{"formula": "Bi2Sr2Ca2Cu3O10 (Bi2223)", "source": "experimental", "unit cell": "c = 37.1 Å"}
{"formula": "Kr (Fm-3m, fcc, 15 K)", "source": "experimental", "unit cell": "a = 5.65 Å"}
{"formula": "LuVO3 (orthorhombic)", "source": "experimental", "unit cell": "a = 5.21 Å, b = 5.56 Å, c = 7.53 Å"}
{"formula": "In2Se3 (α)", "source": "experimental", "unit cell": "c = 19.24 Å"}